[experimental] Sn (approximate, specific gravity relative to water at 39 F): density = 7.3 g/cm³